Values from experiment

| composition | heat of adsorption [kcal/mol], experimental |
|---|---|
| Al2O3 (chemisorption, for H2O, 353 to 405 K) | 14.6 |
| Pd ((100) face, zero-coverage limit, most tightly bound state, for CO) | 38 |
| Ag ((110) face, bond energy per adsorbed atom, for O) | 80 |
| TiO2 ((110) face, small coverage, estimated from desorption temperature, for NO) | 8 |
| Cu (powder, initial heat, metal powder, for H2) | 10 |
| ZnO (chemisorption, low coverage, surface pre-oxidized in oxygen, for CO, 298 K) | 18 |
| Pt ((111) face, initial, low coverage (maximum value), for Xe) | 7.6 |
| Mo (dilute layer, chemisorption, approximate, for H2) | 40 |
| Fe (film, chemisorption, low coverage, for NH3, 298 K) | 45 |
| Pt ((111) face, terrace sites, low coverage, for CO) | 32 |
| Mn2O3 (chemisorption, low coverage, surface pre-reduced in hydrogen, for CO, 298 K) | 67 |
| Pt (polycrystal, initial value, for CO, 273 K) | 48 |
| Ni (for C2H4) | 58 |
| Ni (catalyst, initial differential heat, for O2, 273 to 293 K) | 100 |
| W ((100) face, desorption activation energy, weakly bound, for CH4) | 7 |
| Fe (film, initial heat, slow chemisorption, for N2, 298 K) | 40 |
| CoO (initial heat, reversible adsorption, for C2H4) | 13 |
| Au (gas phase, for CO) | 9 |
| Ni (film, (110) face, at coverage 0.5, oriented evaporated film, for Kr, 76.8 to 90.2 K) | 3.57 |
| Co ((0001) face, M-H bond energy, relative to free H atoms, derived from H2 desorption energy, for H) | 60 |
| Ti (film, initial heat, dissociative adsorption, for CO, 273 K) | 150 |
| Pd ((111) face, initial heat of chemisorption, for CO) | 34 |
| Fe (gas phase, for H2) | 32 |
| Cu ((111) face, bond energy per adsorbed atom, for H) | 56 |
| Ni (film, chemisorption, low coverage, for C2H2, 298 K) | 67 |
| NiO (outgassed catalyst surface, for acetone, 298 K) | 11 |
| W (film, initial heat, low coverage, evaporated film, for CO2) | 122 |
| Cu2O (initial heat, reduced surface, for H2, 298 K) | 27 |
| ZnO (oxidised catalyst surface, initial differential heat, for CO2, 273 to 293 K) | 13 |
| W ((110) face, for H2) | 33 |
| Ir (Fm-3m, (111) face, fcc, for O) | 93 |
| ZnO (oxidised catalyst surface, initial differential heat, for C2H4, 273 to 293 K) | 25 |